[lab-measured] K3Fe(CN)6 (monoclinic, anisotropic crystal): refractive index = 1.5689
[lab-measured] CaS4O6 (at 589 nm, least principal value): refractive index = 1.535
[lab-measured] MgAl2O4 (Fd-3m, at 589 nm, spinel, synthetic, Verneuil-grown): refractive index = 1.72
[lab-measured] Ca(UO2)3(CO3)4(H2O)3 (at 589 nm, fontanite, middle principal value): refractive index = 1.69
[lab-measured] NaMn2Si3O8(OH) (at 589 nm, serandite, natural, about 12% Ca on Mn site, greatest principal value): refractive index = 1.705
[lab-measured] Ca2SiO4(H2O) (at 589 nm, C2SH (A), least principal value): refractive index = 1.614
[lab-measured] KH2PO4 (at 656 nm, in the basal plane): refractive index = 1.5064
[lab-measured] SrSO4 (at 589 nm, celestite, single value): refractive index = 1.62
[lab-measured] Ba(ClO4)2(H2O)3 (at 589 nm, in the basal plane): refractive index = 1.533
[lab-measured] Pr2(SO4)3(H2O)8 (C2/c, at 589 nm, middle principal value): refractive index = 1.5494
[lab-measured] BaGe4O9 (at 589 nm, hexagonal, greatest principal value): refractive index = 1.805
[lab-measured] AgI (F-43m, at 589 nm, miersite, zincblende): refractive index = 2.2
[lab-measured] Ca2B5SiO9(OH)5 (at 589 nm, howlite, monoclinic mineral): refractive index = 1.596
[lab-measured] MgAl2(SO4)4(H2O)22 (at 589 nm, pickeringite, monoclinic, greatest principal value): refractive index = 1.483
[lab-measured] Ca3Si3O9(H2O) (at 589 nm, rosenhahnite, least principal value): refractive index = 1.625
[lab-measured] TiO2 (P42/mnm, at 750 nm, rutile, along c): refractive index = 2.805